Experimental results

TlCl3(H2O)4 was studied experimentally, and its melting point equals 37 °C. As measured, Tl4As2S5 (incongruent, decomposes on fusion) is found to have a melting point of 278 °C. As measured, Ba2Si3O8 is found to have a melting point of 1450 °C. NaAl(AsO4)F (durangite, monoclinic, congruent) was studied experimentally, and its melting point equals 775 °C. As measured, PoBr4 (cubic, in bromine atmosphere) is found to have a melting point of 330 °C. ZnAs2 (under arsenic vapour pressure) was studied experimentally, and its melting point equals 768 °C. LiRbF2 was studied experimentally, and its melting point equals 469 °C. PtSi (MnP type) was studied experimentally, and its melting point equals 1230 °C. As measured, ReOCl4 is found to have a melting point of 30 °C. SeO2 (sublimes below this at 1 atm) was studied experimentally, and its melting point equals 340 °C. As measured, Mg3In is found to have a melting point of 484 °C. NH4HF2 (orthorhombic) was studied experimentally, and its melting point equals 126 °C. As measured, GaI3 (Cmcm, orthorhombic) is found to have a melting point of 212 °C. Li2Sr3 (incongruent) was studied experimentally, and its melting point equals 198 °C. CuAlSe2 was studied experimentally, and its melting point equals 1200 °C. As measured, Na2HfCl6 (congruent) is found to have a melting point of 660 °C. LuF3 (Pnma, YF3 type) was studied experimentally, and its melting point equals 1180 °C. As measured, Li2B4O7 (I41cd) is found to have a melting point of 917 °C. BaGa2Sb2 (orthorhombic, congruent) was studied experimentally, and its melting point equals 767 °C. As measured, Na2S (99.1% pure) is found to have a melting point of 1180 °C. Cu2CdGeS4 (incongruent (peritectic)) was studied experimentally, and its melting point equals 1010 °C. As measured, Sr(OH)2(H2O)8 is found to have a melting point of 89 °C. ClF (solid) was studied experimentally, and its melting point equals -156 °C. Cr2O3 was studied experimentally, and its melting point equals 2270 °C.